As measured, NaCN (at 589 nm, 298 K) is found to have a refractive index of 1.452. As measured, CuBr (at 1064 nm) is found to have a refractive index of 2.045. As measured, ZnSe (F-43m, at 1000 nm, zincblende, 300 K) is found to have a refractive index of 2.48. Li2SO4 (at 589 nm, monoclinic, single value) was studied experimentally, and its refractive index equals 1.465. As measured, Nd2O3 (film, at 550 nm, coating material, approximate wavelength (visible)) is found to have a refractive index of 2. Re (at 886 nm, in the basal plane) was studied experimentally, and its refractive index equals 3.23. As measured, KAl2(AlSi3)O10(OH)2 (at 589 nm, muscovite, single value) is found to have a refractive index of 1.6. As measured, BaSO4 (at 589 nm, rhombic, middle principal value) is found to have a refractive index of 1.638. InP (film, at 450 nm, evaporated layer) was studied experimentally, and its refractive index equals 3.7. As measured, Gd3Sc2Ga3O12 (Ia-3d, at 1060 nm, garnet, lightly Cr,Nd-doped) is found to have a refractive index of 1.943. As measured, ZrO2 (at 683 nm, cubic, cubic phase retained at room temperature) is found to have a refractive index of 2.149. As measured, Ag3AsS3 (at 589 nm, proustite, greatest principal value) is found to have a refractive index of 3.084.